## As (R-3m, A7, 298 K)
Measured results
density: 5.7 g/cm³